Laboratory data

- TmSe0.6Te0.4 (approximate; first-order semiconductor to metal valence transition, 298 K): transition pressure (measured) 4 kbar
- NaCl (NaCl type, to CsCl structure, approximate value): transition pressure (measured) 290 kbar
- CeP (Fm-3m, NaCl type (B1), isostructural, to B1 with delocalized f electrons): transition pressure (measured) 90 kbar
- SiO2 (α-quartz, to coesite): transition pressure (measured) 20 kbar
- La (P63/mmc, dhcp, to fcc, 298 K): transition pressure (measured) 23 kbar
- Sm1.05S (semiconducting, to intermediate valence phase, hyperstoichiometric sample, 298 K): transition pressure (measured) 8.2 kbar
- SmS (Fm-3m, NaCl type, electronic collapse to metallic state, NaCl structure retained): transition pressure (measured) 6.5 kbar
- Si (amorphous, film, to metallic phase, unhydrogenated): transition pressure (measured) 100 kbar
- BN (hexagonal (α-BN), to sphalerite, threshold of direct conversion, approximate, 1873 K): transition pressure (measured) 113 kbar
- ZnO (P63mc, wurtzite, to rock-salt type, 673 K): transition pressure (measured) 105 kbar
- CeP (Fm-3m, B1, to B2 structure, midpoint of hysteresis): transition pressure (measured) 150 kbar
- NiSO4 (V, to NiSO4 VI, read from phase diagram, 943 K): transition pressure (measured) 108 kbar
- FeCl2 (R-3m, powder, rhombohedral, to FeBr2-type structure (P-3m1)): transition pressure (measured) 5.7 kbar
- CuI (to six-coordinated structure): transition pressure (measured) 90 kbar
- Pb (I, to phase II; pressure-scale fixed point): transition pressure (measured) 130 kbar
- NiSO4 (I, to NiSO4 II, read from phase diagram, 1023 K): transition pressure (measured) 10 kbar
- TlI (Cmcm, orthorhombic, to CsCl structure, 300 K): transition pressure (measured) 5 kbar
- Mg2SiO4 (β, to spinel, approximate, above 1000 C): transition pressure (measured) 200 kbar
- SmS (isostructural, semiconductor to metallic phase): transition pressure (measured) 6.5 kbar
- Sm0.80Yb0.20S (black semiconducting, to metallic phase, valence transition, increasing pressure): transition pressure (measured) 7.5 kbar
- PbF2 (Fm-3m, fluorite, to alpha-PbCl2 structure, approximate, 298 K): transition pressure (measured) 4 kbar
- Cs (Cs II, to Cs III, isostructural): transition pressure (measured) 42 kbar
- Bi (III, to phase V; pressure-scale fixed point): transition pressure (measured) 77 kbar